Measured properties

Experiments find that C (Fd-3m, diamond, boron-implanted at MeV energy) has a hole mobility of 600 cm²/(V s).

Experiments find that Ge0.98Al0.02Te (R3m, polycrystal, 1.8e+21 carriers per cm³, rhombohedral, Hall, 300 K) has a hole mobility of 21.8 cm²/(V s).

Experiments find that MnO (small polaron holes in Mn 3d levels, 1273 K) has a hole mobility of 0.2 cm²/(V s).

Experiment gives Co0.3NbS2 (3.8e+21 carriers per cm³, Hall) a hole mobility of 5.1 cm²/(V s).

Experiments find that AlSb (undoped, p-type, 300 K) has a hole mobility of 400 cm²/(V s).

Experiment gives FeSi2 (film, β, maximum, film made by multilayer technique, 50 K) a hole mobility of 13000 cm²/(V s).

Experiment gives Si (uncompensated, 6x10^4 ohm cm, average of four samples, drift) a hole mobility of 450 cm²/(V s).

Experiment gives InAs (F-43m, zincblende, intrinsic, 300 K) a hole mobility of 200 cm²/(V s).